Values from experiment

[lab-measured] Ba8Ga16Ge30 (clathrate, 298 K): transverse speed of sound = 2690 m/s
[lab-measured] Pt (polarised along [1-10], along [110]): transverse speed of sound = 1500 m/s